In the laboratory, Na3Li5Mn5O9 (R-3m, for Mn-O) shows a bond length of 2.04 Å.

In the laboratory, Os (P63/mmc, hcp, for Os-Os) shows a bond length of 2.725 Å.

According to lab measurements, NaAlSi2O6 (C2/c, jadeite, mean in M1 octahedron, for Al-O) has a bond length of 1.928 Å.

According to lab measurements, TiO2 (Pbca, brookite, Ti-O(Ib) bond, shortest, for Ti-O, 298 K) has a bond length of 1.863 Å.

According to lab measurements, Mg3Al2Si4O12 (pyrope garnet, for Si-O) has a bond length of 1.64 Å.

According to lab measurements, KHgBr2CN(H2O) (for Hg-Br) has a bond length of 2.47 Å.

According to lab measurements, Zr (Im-3m, β, bcc, for Zr-Zr) has a bond length of 3.126 Å.

According to lab measurements, V7S8 (P3221, eliopoulosite, mean for V3 site, natural sample with minor Ni, Fe, for V-S) has a bond length of 2.418 Å.

According to lab measurements, PbPdF4 (I4/mcm, KBrF4 type, for Pb-F) has a bond length of 2.56 Å.

According to lab measurements, BaAl4 (I4/mmm, BaAl4 type, Ba-Al(2), for Ba-Al) has a bond length of 3.48 Å.

According to lab measurements, Cu2Sb (P4/nmm, Cu2Sb type, for Cu-Cu) has a bond length of 2.59 Å.

In the laboratory, Pd2Hg5 (tP14, shortest Pd-Hg distance, for Pd-Hg) shows a bond length of 2.81 Å.

According to lab measurements, BaMg2Pb2 (P4/nmm, CaBe2Ge2 type, for Mg-Pb) has a bond length of 2.86 Å.

According to lab measurements, Hg2(H2PO4)2 (P21/c, shortest Hg-O bond, for Hg-O) has a bond length of 2.14 Å.

According to lab measurements, Y3Fe5O12 (Ia-3d, garnet, shorter of two Y-O distances, for Y-O) has a bond length of 2.366 Å.

According to lab measurements, BaZrF6 (β, B-site F of ZrF8 dodecahedron, for Zr-F) has a bond length of 2.01 Å.

In the laboratory, CuFeS2 (I-42d, chalcopyrite, for Cu-S) shows a bond length of 2.3 Å.

In the laboratory, UB4 (P4/mbm, UB4 type, for B-B) shows a bond length of 1.69 Å.

According to lab measurements, Li2Pt(OH)6 (P-31m, for Pt-O) has a bond length of 2.105 Å.

In the laboratory, Mo6S6Br2 (Chevrel phase, rhombohedral, intracluster, longer of two distances, for Mo-Mo) shows a bond length of 2.732 Å.

In the laboratory, RhP2 (P21/c, arsenopyrite type, anion-anion bond, for P-P, 298 K) shows a bond length of 2.24 Å.

According to lab measurements, VNCl4 (P-1, triclinic, for V-N) has a bond length of 1.64 Å.

According to lab measurements, Cd2ZrF8(H2O)6 (Mn2ZrF8·6H2O type, average Zr-F, eight-coordinate Zr, for Zr-F) has a bond length of 2.114 Å.

In the laboratory, FeAs2 (Pnnm, marcasite/loellingite type, for As-As, 298 K) shows a bond length of 2.492 Å.